Measured properties

Mg4Al10Si2O23 (at 589 nm, greatest principal value) by measurement -> refractive index 1.72